{"formula": "UN (1000 K)", "source": "experimental", "linear thermal expansion coefficient [10⁻⁶/K]": 10.4}
{"formula": "Al2O3 (polycrystal, 200 to 273 K)", "source": "experimental", "linear thermal expansion coefficient [10⁻⁶/K]": 4.1}